{"formula": "CeMg2 (Fd-3m, MgCu2 type)", "source": "lab-measured", "unit cell": "a = 8.71 Å"}